Laboratory data

Tm (hcp, four layers down, three layers up along c, 4.2 K) | lab-measured | magnetic order ferrimagnetic
YVO3 (perovskite) | lab-measured | magnetic order antiferromagnetic
TmNi4B | lab-measured | magnetic order ferromagnetic
Pu2S3 (Ce2S3 type) | lab-measured | magnetic order antiferromagnetic
CoF2 (P42/mnm, rutile, spins along tetragonal axis) | lab-measured | magnetic order antiferromagnetic
NpFe2Ge2 (I4/mmm, ThCr2Si2 type) | lab-measured | magnetic order antiferromagnetic
Cu2MnAl (Fm-3m, Fe3Al-type superlattice, quenched from 800 C) | lab-measured | magnetic order ferromagnetic
Ce (hcp) | lab-measured | magnetic order antiferromagnetic
YBa2Cu3O6 (two-dimensional, moments in CuO2 planes) | lab-measured | magnetic order antiferromagnetic
K2IrCl6 (cubic) | lab-measured | magnetic order antiferromagnetic
Ba2CoReO6 | lab-measured | magnetic order antiferromagnetic
CdCr2Se4 | lab-measured | magnetic order ferromagnetic
MnO (fcc) | lab-measured | magnetic order antiferromagnetic
Pr2CuO4 (T' structure, order of Cu moments) | lab-measured | magnetic order antiferromagnetic
CeSb (Fm-3m, NaCl type, tetragonally distorted below the Neel temperature) | lab-measured | magnetic order antiferromagnetic
Ho0.6Er0.4Rh4B4 (powder, moments parallel to c-axis, 1.6 K) | lab-measured | magnetic order ferromagnetic